{"formula": "Lu3Fe5O12 (Ia-3d, garnet, ferrimagnetic ordering, listed as Neel temperature)", "source": "measured", "Curie temperature [K]": 539}
{"formula": "BaNi0.5Zn0.5Fe17O27 (P63/mmc, W-type)", "source": "measured", "Curie temperature [K]": 723}
{"formula": "Sr2FeReO6 (cubic double perovskite)", "source": "measured", "Curie temperature [K]": 405}
{"formula": "Mn0.55Al0.45 (P4/mmm, CuAu (L1_0) type, approximate; composition near 55 at.% Mn)", "source": "measured", "Curie temperature [K]": 650}
{"formula": "CrTe", "source": "measured", "Curie temperature [K]": 339}
{"formula": "Fe3O4 (magnetite)", "source": "measured", "Curie temperature [K]": 855}
{"formula": "GdAl1.9Ni0.1", "source": "measured", "Curie temperature [K]": 191}
{"formula": "CrO2", "source": "measured", "Curie temperature [K]": 396}
{"formula": "CuCr2Te4", "source": "measured", "Curie temperature [K]": 344.6}
{"formula": "Sm3Fe5O12 (Ia-3d, garnet, ferrimagnetic ordering, listed as Neel temperature)", "source": "measured", "Curie temperature [K]": 560}
{"formula": "La0.3Gd0.7TiO3 (Pnma, powder, GdFeO3 type)", "source": "measured", "Curie temperature [K]": 12}
{"formula": "Tb3Co2FeGe2O12", "source": "measured", "Curie temperature [K]": 103}